Values from experiment

[lab-measured] Ni0.43Pt0.57: magnetic order = ferromagnetic
[lab-measured] Fe0.923Si0.077 (4 wt% Si): magnetic order = ferromagnetic
[lab-measured] CrTe2 (1T): magnetic order = ferromagnetic
[lab-measured] NdRu4Sb12 (Im-3, filled skutterudite): magnetic order = ferromagnetic
[lab-measured] CrI3 (bilayer, antiferromagnetic interlayer coupling): magnetic order = antiferromagnetic
[lab-measured] BaFe18O27 (W-type hexagonal ferrite): magnetic order = ferrimagnetic
[lab-measured] GdVO4 (spins along tetragonal axis): magnetic order = antiferromagnetic
[lab-measured] La2CuO4 (orthorhombic, K2NiF4 type): magnetic order = antiferromagnetic
[lab-measured] Fe2O3 (γ (maghemite, defect spinel)): magnetic order = ferrimagnetic
[lab-measured] CePt2In7 (I4/mmm, coexisting commensurate and incommensurate order, 1.6 K): magnetic order = antiferromagnetic
[lab-measured] NiCl2(H2O)4: magnetic order = antiferromagnetic
[lab-measured] CeCo12B6 (R-3m, SrNi12B6 type): magnetic order = ferromagnetic
[lab-measured] NaFeAs (Cmme, orthorhombic, collinear): magnetic order = antiferromagnetic
[lab-measured] Tb2Ir2O7 (Fd-3m, pyrochlore): magnetic order = antiferromagnetic
[lab-measured] UCoSn (P-62m, ZrNiAl type): magnetic order = ferromagnetic
[lab-measured] Fe1.8Ti0.2O3 (titanohematite, cation-disordered, with weak parasitic ferromagnetic moment): magnetic order = antiferromagnetic
[lab-measured] HoTiO3 (powder, non-colinear, R moments in ab plane): magnetic order = ferrimagnetic
[lab-measured] NdCrO3 (orthorhombic): magnetic order = antiferromagnetic
[lab-measured] BaIrO3 (5H, weak ferromagnetic metal): magnetic order = ferromagnetic
[lab-measured] La0.67Ca0.33Mn0.65Cr0.35O3 (5 K): magnetic order = ferromagnetic
[lab-measured] PrTiO3 (G-type): magnetic order = antiferromagnetic
[lab-measured] Fe0.926O (wüstite): magnetic order = antiferromagnetic
[lab-measured] LaCu3Fe4O12 (Im-3, A-site-ordered quadruple perovskite): magnetic order = antiferromagnetic
[lab-measured] Tb0.32(Fe0.45Co0.55)0.68 (amorphous, film): magnetic order = ferrimagnetic